{"formula": "Fe (73 K)", "source": "experimental", "thermal conductivity [W/(m K)]": 193}
{"formula": "Cu3AsS4 (298 K)", "source": "experimental", "thermal conductivity [W/(m K)]": 3}
{"formula": "Pb10Ge32Se58 (amorphous, 298 K)", "source": "experimental", "thermal conductivity [W/(m K)]": 0.36}
{"formula": "Ti0.5Zr0.5NiSn (F-43m, half-Heusler, 298 K)", "source": "experimental", "thermal conductivity [W/(m K)]": 4.9}
{"formula": "SiC (ceramic, 298 K)", "source": "experimental", "thermal conductivity [W/(m K)]": 85}
{"formula": "Ti (polycrystal, 103 K)", "source": "experimental", "thermal conductivity [W/(m K)]": 31}
{"formula": "Cu (commercial purity, oxygen-bearing, 113 K)", "source": "experimental", "thermal conductivity [W/(m K)]": 450}
{"formula": "SiO2 (amorphous, 1273 K)", "source": "experimental", "thermal conductivity [W/(m K)]": 2.5}
{"formula": "Ti (very pure, 20-25 °C, 298 K)", "source": "experimental", "thermal conductivity [W/(m K)]": 22}
{"formula": "Al2O3 (ceramic, dense sintered, <1% foreign phase, 295 K)", "source": "experimental", "thermal conductivity [W/(m K)]": 30}
{"formula": "Mo (at STP)", "source": "experimental", "thermal conductivity [W/(m K)]": 140}
{"formula": "Al2O3 (ceramic, 873 K)", "source": "experimental", "thermal conductivity [W/(m K)]": 12}